Experiments find that I has a melting point of 387 K.

Experiments find that CuFeO2 (β) has a melting point of 1470 K.

Experiment gives K a melting point of 337 K.

Experiment gives GaBr3 a melting point of 395 K.

Experiments find that LaBr3 has a melting point of 1060 K.

Experiment gives Os a melting point of 3320 K.

Experiment gives CaAg(PO3)3 (PbLi(PO3)3 type, incongruent) a melting point of 958 K.

Experiment gives Te (bulk, approximate) a melting point of 723 K.

Experiments find that NaCN (I) has a melting point of 835 K.

Experiment gives Nb2C a melting point of 3260 K.

Experiment gives SO2 (approximate value) a melting point of 200 K.

Experiments find that CrBe2 has a melting point of 2110 K.

Experiments find that Bi2S3 (congruent) has a melting point of 1030 K.

Experiment gives NaAlH4 a melting point of 455 K.

Experiment gives CeK(PO3)4 (incongruent) a melting point of 1150 K.

Experiment gives LaB6 (congruent) a melting point of 2990 K.

Experiment gives Fe (rounded value) a melting point of 1800 K.

Experiment gives BiCl3 a melting point of 502 K.

Experiments find that Na2W4O13 (triclinic, incongruent) has a melting point of 1110 K.

Experiments find that Kr (solid, at 760 Torr) has a melting point of 116 K.

Experiments find that KI has a melting point of 957 K.

Experiments find that Sn (low-pressure gas thermometer reading) has a melting point of 505 K.

Experiments find that TiCl4 has a melting point of 248 K.

Experiments find that TaB2 (hexagonal) has a melting point of 3370 K.